formula, source, linear thermal expansion coefficient [10⁻⁶/K]
"Ni3Al (Pm-3m, L1_2, smoothed values, 300 K)", lab-measured, 12.5